Reported measurements

composition	linear thermal expansion coefficient (experimental) [10⁻⁶/K]
Pb (approximate rounded value)	30
V (Im-3m, bcc, 296 to 373 K)	8.3
W (bcc)	4.3
Nb (instantaneous, 1273 K)	8.5
YBa2Cu3O7 (polycrystal, no preferred orientation; optimal oxygen content, O7-δ, 293 K)	12
YBa2Cu3O7 (ceramic, sintered; oxygen content printed only as Ox, 323 to 723 K)	12
LiNbO3 (crystal x direction, linear term, along a, 292 K)	14
Ge (Fd-3m, diamond, 1073 K)	8.7
Ta2Be17 (hexagonal, 293 to 1700 K)	16
C (graphite, highly oriented pyrolytic graphite, in the basal plane, 293 K)	-1.2
Te (polycrystal, 273 to 373 K)	18
Al2O3 (500 K)	7.2
Si3N4 (amorphous, film, plasma-deposited, film under intrinsic stress)	4
SrMn0.6Nb0.4O3 (ceramic, apparent average in air, oxygen-nonstoichiometric, 300 to 800 K)	11
Ag (annealed)	20
Os (along a, 293 K)	4
ZnS (polycrystal, CVD, 298 K)	7.9
W (300 K)	4.5
C (graphite, along c, 300 K)	27
Al2O3 (ceramic, α, 99.9% pure, fine-grained, 298 to 1273 K)	8.3
U (α, orthorhombic, along c, 298 to 923 K)	34
Rh (600 K)	9.8
CaO (2400 K)	19
Ce2S3 (I-43d, γ, Th3P4-defect structure)	13